## LiNa3(MoO4)2(H2O)6 (magnitude, sign undetermined)
Experimental results
piezoelectric coefficient d31: 1.3 pC/N

## Ba0.87Pb0.03Ca0.10TiO3 (ceramic, composition converted from 90:4:6 by mass)
Experimental results
piezoelectric coefficient d31: -40 pC/N

## Ba2NaNb5O15
Experimental results
piezoelectric coefficient d31: -7 pC/N

## Na0.5Bi4.5Ti4O15 (ceramic, 0.1 Mn-doped, hot-forged, grain-oriented (F = 0.98))
Experimental results
piezoelectric coefficient d31: -2.8 pC/N

## BaTiO3 (ceramic, tetragonal, 298 K)
Experimental results
piezoelectric coefficient d31: -79.1 pC/N

## LiNbO3
Experimental results
piezoelectric coefficient d31: -0.91 pC/N

## CdS (hexagonal (6mm))
Experimental results
piezoelectric coefficient d31: -5.2 pC/N

## LiNbO3
Experimental results
piezoelectric coefficient d31: -1.4 pC/N

## BaTiO3 (ceramic, commercial ceramic, 298 K)
Experimental results
piezoelectric coefficient d31: -56 pC/N

## LiNbO3
Experimental results
piezoelectric coefficient d31: -1.04 pC/N

## Ba0.8Pb0.12Ca0.08TiO3 (ceramic, poled)
Experimental results
piezoelectric coefficient d31: -20 pC/N

## LiNbO3
Experimental results
piezoelectric coefficient d31: -1.3 pC/N

## Ba0.8Pb0.2TiO3 (ceramic, poled)
Experimental results
piezoelectric coefficient d31: -13 pC/N

## Ba0.95Ca0.05TiO3 (ceramic, 3 wt% CaTiO3)
Experimental results
piezoelectric coefficient d31: -53 pC/N

## ZnS (hexagonal)
Experimental results
piezoelectric coefficient d31: -1.13 pC/N

## LiTaO3 (trigonal 3m)
Experimental results
piezoelectric coefficient d31: -2 pC/N

## BaTiO3 (tetragonal, effective, [111]-poled multidomain, 8 um domains, along [111], 298 K)
Experimental results
piezoelectric coefficient d31: -159.2 pC/N

## BaTiO3 (ceramic, poled, 298 K)
Experimental results
piezoelectric coefficient d31: -58 pC/N

## BaTiO3
Experimental results
piezoelectric coefficient d31: -30 pC/N

## Pb(Mg0.1933Nb0.3867Ti0.42)O3
Experimental results
piezoelectric coefficient d31: -91 pC/N

## PbTiO3 (tetragonal perovskite, 298 K)
Experimental results
piezoelectric coefficient d31: -25 pC/N

## LiIO3 (α, hexagonal)
Experimental results
piezoelectric coefficient d31: 3.5 pC/N

## CdS (hexagonal 6mm, 298 K)
Experimental results
piezoelectric coefficient d31: -5.18 pC/N

## PbTi0.4725Zr0.2275Sn0.3O3 (ceramic, magnitude)
Experimental results
piezoelectric coefficient d31: 74 pC/N